Measured properties

As measured, PbTi0.343Zr0.5684V0.0686Cd0.01W0.01O3 (ceramic, poled, along poling axis, constant stress) is found to have a static permittivity of 790. Mg2TiO4 (Fd-3m, spinel, at 1 MHz, 293 K) was studied experimentally, and its static permittivity equals 14.